| formula | unit cell, lab-measured |
|---|---|
| Al2O3 (θ (β-Ga2O3 type), A2/m setting) | b = 2.9 Å, c = 11.8 Å |
| I (orthorhombic) | a = 4.774 Å, b = 7.25 Å, c = 9.772 Å |
| Ni0.618Ti0.078Fe2.304O4 (Fd-3m, polycrystal, spinel, 298 K) | a = 8.362 Å |
| Cs11(WO3)5F11(H2O)5 (cubic) | a = 12.648 Å |
| Hg0.8Ga1.6In1.2S5 (hexagonal) | a = 3.82 Å, c = 30.929 Å |
| La4Ge3S12 (rhombohedral, 200 K) | a = 19.427 Å, c = 8.075 Å |
| Pb2NbO2(SeO3)2Cl (monoclinic) | a = 8.511 Å, b = 5.415 Å, c = 10.73 Å |
| Al0.77Sc0.23N (P63mc, film, wurtzite, as-grown epitaxial film on sapphire, 298 K) | c = 4.988 Å |